Values from experiment

MgNdSi2O5N (diopside type pyroxene) by measurement -> unit cell a = 9.76 Å, b = 8.99 Å, c = 5.35 Å
BeCl2 (α (orthorhombic)) by measurement -> unit cell a = 9.86 Å, b = 5.36 Å, c = 5.22 Å
KAlSi2O6 (leucite, low-temperature tetragonal β) by measurement -> unit cell c = 13.7 Å
CsIO3 (perovskite (E2_1), indexed as cubic perovskite type) by measurement -> unit cell a = 4.67 Å
Pu3Se4 (I-43d, cubic, Th3P4 type) by measurement -> unit cell a = 8.77 Å
NH4NO3(HNO3)2 (orthorhombic pseudosymmetric cell, possibly monoclinic) by measurement -> unit cell a = 6.57 Å, b = 12.64 Å, c = 4.56 Å
BaSiO3 (orthorhombic) by measurement -> unit cell c = 12.44 Å
Pb2As2O5 (paulmooreite) by measurement -> unit cell a = 13.58 Å, b = 5.65 Å, c = 8.55 Å